Q: What heat capacity has been measured for Ti (hexagonal, 298 K)?
A: 25 J/(mol K).

Task: give the experimental result for Lu2O3 (Ia-3, Mn2O3 type, 293 K).
Answer: heat capacity 102.1 J/(mol K)

Q: What heat capacity has been measured for AlF3 (mean over the temperature range, 288 to 326 K)?
A: 80.6 J/(mol K).

Q: What heat capacity has been measured for HgCl2 (298 K)?
A: 73.91 J/(mol K).